Q: What Curie temperature has been measured for CoFe2O4 (quenched)?
A: 792 K.

Task: give the experimental result for GdNi3.
Answer: Curie temperature 116 K

Q: What Curie temperature has been measured for Co2NbSn (Fm-3m, L2_1)?
A: 119 K.

Q: What Curie temperature has been measured for Sm0.7Sr0.3MnO3?
A: 87 K.

Task: give the experimental result for MnCo2O4 (spinel).
Answer: Curie temperature 203 K

Q: What Curie temperature has been measured for Fe3O4 (spinel)?
A: 847 K.

Q: What Curie temperature has been measured for MnFe1.3Sc0.7O4?
A: 443 K.

Task: give the experimental result for La0.7Sr0.3Mn0.6Cr0.4O3.
Answer: Curie temperature 242 K

Task: give the experimental result for Ho3Fe5O12.
Answer: Curie temperature 548 K

Q: What Curie temperature has been measured for EuFe4Sb12 (Im-3, filled skutterudite)?
A: 82 K.

Task: give the experimental result for Fe14Gd2B.
Answer: Curie temperature 665 K

Q: What Curie temperature has been measured for MnSb (P63/mmc, NiAs type, approximate value)?
A: 590 K.

Q: What Curie temperature has been measured for Fe5Si3 (P63/mcm, Mn5Si3 type)?
A: 373 K.

Task: give the experimental result for Pr0.4Nd0.6Al2 (in 19 kOe field).
Answer: Curie temperature 64 K

Task: give the experimental result for USb0.8Te0.2.
Answer: Curie temperature 204 K

Q: What Curie temperature has been measured for CoCrFeO4 (Fd-3m, spinel)?
A: 420 K.

Q: What Curie temperature has been measured for Nd0.0625Sm0.4375Sr0.5MnO3?
A: 115 K.

Q: What Curie temperature has been measured for Sr2CrWO6 (double perovskite)?
A: 458 K.

Task: give the experimental result for K2CuF4 (K2NiF4 type).
Answer: Curie temperature 6.2 K

Q: What Curie temperature has been measured for Cu2OSeO3 (P213, approximate)?
A: 60 K.

Q: What Curie temperature has been measured for GdH0.1 (α, hcp, dM/dT peak at 0.02 T)?
A: 294 K.

Task: give the experimental result for Ba2FeMoO6 (double perovskite).
Answer: Curie temperature 308 K

Task: give the experimental result for CoFe2O4 (spinel).
Answer: Curie temperature 796 K

Q: What Curie temperature has been measured for MnFe0.95P0.55Si0.45 (thermal hysteresis 25 K)?
A: 288 K.

Task: give the experimental result for La0.67Ca0.33MnO3 (perovskite).
Answer: Curie temperature 267 K

Task: give the experimental result for UNi2 (approximate).
Answer: Curie temperature 30 K

Q: What Curie temperature has been measured for Fe0.02Sn0.98S2 (onset of magnetisation in 1000 Oe)?
A: 31 K.

Task: give the experimental result for Fe1.8Ni0.2P.
Answer: Curie temperature 376 K

Q: What Curie temperature has been measured for CoPt (bulk)?
A: 840 K.

Q: What Curie temperature has been measured for Nd0.5Sr0.5MnO3 (ferromagnetic onset; charge-ordered below 158 K)?
A: 255 K.

Task: give the experimental result for Ho (P63/mmc, hcp, transition from spiral to ferromagnetic spiral).
Answer: Curie temperature 20 K

Q: What Curie temperature has been measured for Mn1.5VTi0.5O4 (Fd-3m, spinel)?
A: 72 K.